Reported measurements

## Cr3Si (A15)
Experimental results
unit cell: a = 4.56 Å

## La1.9Sr0.1CuO4 (tetragonal, nominal O4, 298 K)
Experimental results
unit cell: a = 3.783 Å, c = 13.209 Å

## Ni2AlBO5 (ludwigite type)
Experimental results
unit cell: b = 12.011 Å, c = 2.944 Å

## CaMnMg2Fe2(PO4)4(OH)2(H2O)8 (jahnsite, P2/a setting)
Experimental results
unit cell: a = 14.94 Å, b = 7.14 Å, c = 9.93 Å

## V0.968O0.032 (Im-3m, bcc α solid solution, oxygen solubility limit, interstitial oxygen)
Experimental results
unit cell: a = 3.049 Å

## Mo2B5 (hexagonal)
Experimental results
unit cell: a = 3.011 Å, c = 20.93 Å

## Pr2Zr2O7 (Fd-3m, pyrochlore)
Experimental results
unit cell: a = 10.69 Å

## NaLa(SeO4)2(H2O)2
Experimental results
unit cell: a = 11.421 Å, b = 7.135 Å, c = 11.178 Å

## LaNi4.5Al0.5 (P6/mmm, CaCu5 type)
Experimental results
unit cell: a = 5.043 Å, c = 4.025 Å

## La0.707Ti0.88Cr0.12O3 (powder, monoclinic perovskite, 298 K)
Experimental results
unit cell: a = 5.477 Å, b = 7.768 Å, c = 5.487 Å

## GdOOH (monoclinic)
Experimental results
unit cell: a = 6.06 Å, b = 3.71 Å, c = 4.34 Å

## NiTl(PO3)3
Experimental results
unit cell: a = 5.073 Å, b = 11.86 Å, c = 12.927 Å